Laboratory data

formula, source, hyperfine field [T]
"Cu0.5Co0.5Fe1.97Gd0.03O4 (powder, spinel, A (tetrahedral) site, for Fe, 298 K)", lab-measured, 48.15
"Co (hexagonal, 57Fe probe at Co site, field sign negative, for Fe)", lab-measured, 32.18